Table 5. Band-gap energy of some solids
Material	E_g (eV)
Ce3I(SiS4)2	2.92
SbSI	1.84